Researchers measured PbBr2 (I) and found that its melting point is 643 K.
Researchers measured CuGd (congruent) and found that its melting point is 1100 K.
Researchers measured KAlSiO4 and found that its melting point is 2020 K.
When Cs2MoO4 is measured, the melting point is 1220 K.
Researchers measured Cr and found that its melting point is 2170 K.
Researchers measured CO (P63/mmc, hexagonal) and found that its melting point is 68 K.
When KBr is measured, the melting point is 1010 K.
Researchers measured MoC (fcc) and found that its melting point is 2970 K.
When NbC0.85 is measured, the melting point is 3870 K.
When Cd is measured, the melting point is 594 K.
When Rb (Im-3m, bcc) is measured, the melting point is 315 K.
When TiC is measured, the melting point is 3210 K.
When AgBr is measured, the melting point is 697 K.
Researchers measured Zn3As2 and found that its melting point is 1290 K.
Researchers measured Y and found that its melting point is 1800 K.
When Ag (freezing point, relative to Au point at 1337.58 K) is measured, the melting point is 1240 K.